formula & method & bond length [Å] \\
\hline
As2S3 (orpiment, average over 2 As sites, for As-S) & experiment & 2.28 \\